As measured, Cu (polycrystal, cast) is found to have a density of 8.9 g/cm³.
Fe3(AsO4)2(OH)3(H2O)5 (pharmacosiderite) was studied experimentally, and its density equals 2.8 g/cm³.